[measured] SrFe2As2 (approximate, 200 K): resistivity = 500 μΩ cm
[measured] Ti (assessed value for pure titanium, 298 K): resistivity = 42 μΩ cm